compound, source, effective paramagnetic moment [μB]
(NH4)2NiF4 (for Ni), experimental, 3.3